Experimental results

Na2ZnSnS4 (tetragonal) | experimental | unit cell a = 6.484 Å, c = 9.134 Å
LaNi3.9Co0.4Mn0.4Al0.3 | experimental | unit cell a = 5.063 Å, c = 4.035 Å